Measured properties

formula	static permittivity (lab-measured)
NaClO4 (293 K)	5.4
LiNbO3 (along 36° from Y, rotated about X)	38.6
La2O3 (film, 1 nm film on Si, UHV atomic beam deposition)	20
PbZr0.53Ti0.47O3 (film, perovskite, 0.5 um sol-gel film on Pt, fired at 700 C, fine-grained)	850
Ca0.85Nd0.1TiO3 (ceramic, at microwave frequency)	141
Bi6Zn2Ta4O21 (ceramic, approximate, at microwave frequency)	60
Si3N4 (amorphous, film)	6.9
HIO3 (at 1 kHz)	7.5
Mg3Sm4Al44O75 (ceramic, magnetoplumbite, microwave, nominal composition, minor unknown phase, 298 K)	16.5
Rb6Sb4(SO4)3F12 (perpendicular to c, along a)	8.7
Bi12GeO20 (cubic, clamped (constant strain))	38
SrSO4 (celestine, at about 100 MHz, along c)	8.3
K2CO3(H2O) (powder, at 63 MHz, powder value converted to compact solid, 291 K)	6.61
CdTe	9.8
Ba4.23Na1.77Nb9.77Ti0.23O30 (along a, 298 K)	216
Ca0.7Nd0.3Ti0.7Al0.3O3 (ceramic, perovskite, at microwave frequencies, slow cooled after sintering)	44
NiO (298 K)	11.9
LiNbO3 (polycrystal)	25
PbTe (approximate)	400
Al2O3 (ceramic, 99.5% purity, at 1 MHz, 298 K)	9.7
ZnS (film, evaporated film)	8
LiF (at lowest measured infrared frequency)	9.04
S (freshly cast, static or low frequency)	4.05
Ba4LaTiTa3O15 (ceramic, at microwave frequencies)	42.3
PbSc0.285Nb0.285Ti0.43O3 (ceramic, Mn-doped)	2500
BaTiO3 (at 1 kHz)	1500
Al2SiO5 (Pnma, sillimanite)	9.3
Al2O3 (amorphous, film, approximate, gate oxide)	9
BaTi4O9 (ceramic, microwave frequency, citrate route)	36
BeO (ceramic, 99.5% BeO ceramic, at 10 GHz)	6.8
BaMg0.5W0.5O3 (ceramic, at 12.7 GHz)	15
Sm2BaZnO5 (Pnma, ceramic, microwave frequency)	19.5